## NaIO4 (298 K)
Measured results
formation enthalpy: -429 kJ/mol

## MgSO4 (298 K)
Measured results
formation enthalpy: -1279.1 kJ/mol

## CaO (298 K)
Measured results
formation enthalpy: -636 kJ/mol

## Zn(ClO4)2 (298 K)
Measured results
formation enthalpy: -247.86 kJ/mol

## CuCl2(NH3)6
Measured results
formation enthalpy: -874.5 kJ/mol

## NaCl
Measured results
formation enthalpy: -409.8 kJ/mol

## MgSiO3 (clinoenstatite, 298 K)
Measured results
formation enthalpy: -1548.5 kJ/mol

## Mn(OH)2 (298 K)
Measured results
formation enthalpy: -693.5 kJ/mol